Measured properties

Q: What Young's modulus has been measured for ThO2 (Fm-3m, polycrystal, fluorite, 298 K)?
A: 256 GPa.

Task: give the experimental result for KTaO3.
Answer: Young's modulus 316 GPa

Task: give the experimental result for Ru (cph).
Answer: Young's modulus 417 GPa

Q: What Young's modulus has been measured for SiC?
A: 424 GPa.